AlAs (cubic) by measurement -> electronic permittivity 8.16